compound, source, Néel temperature [K]
"NdBa2Cu3O6.1 (second, lower transition where Cu(1) chain sites also order)", experimental, 80
"CeB6 (Pm-3m, CaB6 type, lower transition T2, to two-Q antiferromagnetic order; quadrupolar ordering at 3.3 K)", experimental, 2.3
CuCl2(H2O)2, experimental, 4.31
"MnF2 (P42/mnm, tetragonal)", experimental, 67.3
NiCO3, experimental, 25
"SrFeO3 (Pm-3m, cubic perovskite)", experimental, 131
(NH4)2MnF5 (three-dimensional ordering of chains), experimental, 5.2
"LaCrO3 (Pnma, orthorhombic perovskite, Pnma)", experimental, 282
Ba2SmRuO6 (double perovskite), experimental, 54
ZnFe2O4, experimental, 10.6
Eu3O4 (metamagnetic), experimental, 6.1
NpBr4, experimental, 12.5